Measured properties

| composition | refractive index, measured |
|---|---|
| Ca3Si2O7 (P21/c, at 589 nm, rankinite, greatest principal value) | 1.65 |
| SiO (amorphous, film, at 2000 nm) | 1.84 |
| SiC (R3m, at 616 nm, 15R, in the basal plane) | 2.6429 |
| CdGeAs2 (at 10600 nm, in the basal plane) | 3.5046 |